compound, source, density [g/cm³]
Cr2O3, measured, 5.21
La2O3 (cubic), measured, 5.898
"Li3PO4 (Pmn21, lithiophosphate)", measured, 2.48
"Al (rolled, 293 K)", measured, 2.7
"Nd2(SO4)3(H2O)5 (C2/c, monoclinic C2/c, directly measured)", measured, 3.309
UO3 (hexagonal), measured, 8.34
"CuFeS2 (I-42d, chalcopyrite, given as specific gravity of mineral)", measured, 4.28
Eu3S4, measured, 6.27
Ca3N2 (hexagonal), measured, 2.62
WCl5 (288 to 298 K), measured, 3.87
Mn2P (hexagonal), measured, 6.32
ThSi, measured, 8.962
"MnWO4 (P2/c, wolframite, 298 K)", measured, 7.228
"P (yellow, cubic, 298 K)", measured, 1.8
"NH4H2PO3 (P21/c, monoclinic)", measured, 1.672
"NH4Br (solid, 240 K)", measured, 2.4482
"NiP2 (Pa-3, pyrite)", measured, 4.7
In (288 to 293 K), measured, 7.25
NaBrO3 (298 K), measured, 3.339
"Cu2.47Ba6Cd0.52Sn4S16 (cubic, calculated from X-ray cell)", measured, 4.352
SnF4 (I4/mmm), measured, 4.975
PaCl4 (298 K), measured, 4.72
Fe2.67O4, measured, 4.88
PbSnO3, measured, 8.1